Researchers measured Y3Fe0.5SnS7 (hexagonal, calculated from X-ray cell) and found that its density is 4.293 g/cm³.
When As (metallic, trigonal) is measured, the density is 5.727 g/cm³.
Researchers measured Li0.521Hg0.479 (Pm-3m, CsCl type) and found that its density is 9.28 g/cm³.
Researchers measured Al2Si2O5(OH)4 (dickite) and found that its density is 2.62 g/cm³.
When YBa2Cu3O7 is measured, the density is 6.3 g/cm³.
When Ca5(PO4)3(OH) (P63/m, hydroxylapatite, natural crystal, Holly Springs) is measured, the density is 3.16 g/cm³.
When Dy (293 K) is measured, the density is 8.549 g/cm³.
Researchers measured Cu2BaSnSe4 (orthorhombic, X-ray density) and found that its density is 5.555 g/cm³.
When PuI3 (Cmcm) is measured, the density is 6.936 g/cm³.
Researchers measured Pu (β, body-centred monoclinic, phase stable 395-475 K) and found that its density is 17.77 g/cm³.
Researchers measured FePO4(H2O)3 (koninckite) and found that its density is 2.3 g/cm³.
Researchers measured Mg (specific gravity 60/60 F, 289 K) and found that its density is 1.74 g/cm³.